Measured properties

composition, source, electron mobility [cm²/(V s)]
"In2O3 (film, 7.4e+20 carriers per cm³, doped with 2 at.% Sn, degenerate n-type)", measured, 16